Values from experiment

Task: give the experimental result for Ti2SC (211 MAX phase).
Answer: shear modulus 125 GPa

Task: give the experimental result for Ge (Fd-3m, diamond cubic, square root of c44(c11-c12)/2 from single-crystal constants, 300 K).
Answer: shear modulus 52 GPa

Q: What shear modulus has been measured for CaF2 (Fm-3m, fluorite, 298 K)?
A: 42 GPa.

Task: give the experimental result for Pd77.5Cu6Si16.5 (amorphous).
Answer: shear modulus 30 GPa

Q: What shear modulus has been measured for MgO (Fm-3m, periclase)?
A: 132 GPa.

Task: give the experimental result for MnO (300 K).
Answer: shear modulus 68 GPa

Task: give the experimental result for Pd (wire, 78 K).
Answer: shear modulus 52 GPa

Q: What shear modulus has been measured for Au (fcc)?
A: 27 GPa.

Q: What shear modulus has been measured for (ZrO2)0.835(Y2O3)0.165 (Fm-3m, fluorite, Hill average from single-crystal constants, 298 K)?
A: 90 GPa.

Task: give the experimental result for Fe (bcc).
Answer: shear modulus 82 GPa

Task: give the experimental result for Mg (single-crystal value for (0001)[11-20] glide system).
Answer: shear modulus 17 GPa

Q: What shear modulus has been measured for MgO (ceramic, porosity 2%, 1673 K)?
A: 35 GPa.

Task: give the experimental result for SiO2 (quartz, AT-cut plate, thickness shear, approximate).
Answer: shear modulus 29 GPa

Task: give the experimental result for LiH (polycrystal, 7Li isotope, 298 K).
Answer: shear modulus 35 GPa

Task: give the experimental result for As2O3 (amorphous).
Answer: shear modulus 4.5 GPa

Q: What shear modulus has been measured for Mg0.75Fe0.36Al1.90O4 (Fd-3m, pleonaste, spinel, 298 K)?
A: 97 GPa.

Task: give the experimental result for Cu0.7Zn0.3 (70/30 brass).
Answer: shear modulus 36 GPa

Q: What shear modulus has been measured for Tb (hcp)?
A: 23 GPa.

Task: give the experimental result for Cu (fcc, 298 K).
Answer: shear modulus 45 GPa

Q: What shear modulus has been measured for H2O (P63/mmc, ice Ih, 257 K)?
A: 3.5 GPa.

Task: give the experimental result for MgO (ceramic, pore-free).
Answer: shear modulus 133 GPa

Task: give the experimental result for Pt0.697Ir0.303 (1073 K).
Answer: shear modulus 79 GPa

Task: give the experimental result for Al2O3 (isotropic average, 800 K).
Answer: shear modulus 152 GPa

Q: What shear modulus has been measured for SiC?
A: 189 GPa.

Task: give the experimental result for Be.
Answer: shear modulus 141 GPa

Q: What shear modulus has been measured for Al2O3 (ceramic, cutting tool ceramic)?
A: 153 GPa.

Task: give the experimental result for Al (average value for common material).
Answer: shear modulus 25 GPa

Q: What shear modulus has been measured for Tl (P63/mmc, α-Tl, hcp)?
A: 2.7 GPa.

Q: What shear modulus has been measured for Au (minimum over directions, along [111])?
A: 18 GPa.

Task: give the experimental result for RbBr (polycrystal, 298 K).
Answer: shear modulus 6.5 GPa

Q: What shear modulus has been measured for MnF2 (P42/mnm, rutile, Hill average of single-crystal constants, 300 K)?
A: 32 GPa.

Task: give the experimental result for Au (polycrystal, annealed, commercial purity).
Answer: shear modulus 26 GPa